Laboratory data

As measured, Dy5Al14Si (R-3m, powder, BaPb3 type) is found to have a unit cell of a = 6.151 Å, c = 20.98 Å.

As measured, Co2MnSi (Fm-3m, L21, 298 K) is found to have a unit cell of a = 5.654 Å.

CuNbO3 (monoclinic perovskite) was studied experimentally, and its unit cell equals a = 3.836 Å, b = 10.432 Å, c = 5.546 Å.

As measured, Ba12In3Mn9O34.5 (R-3m, 12R) is found to have a unit cell of a = 5.738 Å, c = 28.24 Å.

Li2B3PO8 (triclinic) was studied experimentally, and its unit cell equals a = 8.697 Å, b = 10.735 Å, c = 12.828 Å.

Cs(NbO)P2O7 was studied experimentally, and its unit cell equals a = 4.925 Å, b = 8.887 Å, c = 18.365 Å.

Eu (bcc) was studied experimentally, and its unit cell equals a = 4.582 Å.

As measured, Fe10S11 (pyrrhotite 11H) is found to have a unit cell of c = 63.22 Å.

Sr(Mg0.33Sb0.67)O3 (Fm-3m, (NH4)3FeF6 structure, ordered perovskite) was studied experimentally, and its unit cell equals a = 7.96 Å.

Sc2Sb (P4/nmm, Cu2Sb type) was studied experimentally, and its unit cell equals a = 4.205 Å, c = 7.79 Å.

As measured, NaAlSi3O8 (low albite) is found to have a unit cell of a = 8.134 Å.

Ga3Pu5 (I4/mcm, Si3W5 type) was studied experimentally, and its unit cell equals a = 11.735 Å, c = 5.511 Å.

LiFePO4 (orthorhombic) was studied experimentally, and its unit cell equals a = 10.329 Å, b = 6.011 Å, c = 4.699 Å.

As measured, TaN (P-6m2, δ, WC type, N-deficient, TaN0.80-TaN0.90) is found to have a unit cell of a = 2.925 Å, c = 2.876 Å.

As measured, SrGeO3 (triclinic) is found to have a unit cell of c = 11.148 Å.

As measured, CrMn3 (P42/mnm, D8b (sigma)) is found to have a unit cell of a = 8.86 Å, c = 4.59 Å.